Reported measurements

When Dy5Co6Sn18 (I41/acd, powder, Tb5Rh6Sn18 type) is measured, the unit cell is a = 13.56 Å, c = 27.147 Å.